Experimental results

According to lab measurements, ZnCr2O4 (Fd-3m, at 650 nm, zincochromite, spinel) has a reflectance of 11.6 %.
According to lab measurements, TlSb4.36As0.64S8 (P21/c, at 400 nm, parapierrotite, R2, higher polarised reflectance) has a reflectance of 42.8 %.
In the laboratory, Au (at 590.4 nm, electropolished) shows a reflectance of 92.5 %.
According to lab measurements, Pd3HgTe3 (at 589 nm, temagamite, R2) has a reflectance of 55 %.